Reported measurements

- Pb0.25Ca0.75(Mg0.3333Nb0.6667)O3 (ceramic, at 3.7 GHz): static permittivity (measured) 46
- Si3N4 (commercial packaging insulator): static permittivity (measured) 8
- La4SmCrTi3O15 (ceramic, at 4.89 GHz): static permittivity (measured) 34
- Al2O3 (typical value, low audio frequency, 298 K): static permittivity (measured) 8.8